Reported measurements

composition, source, zone-centre TO phonon [cm⁻¹]
"Si (Fd-3m, diamond, Raman phonon, 300 K)", lab-measured, 508
CdS, lab-measured, 239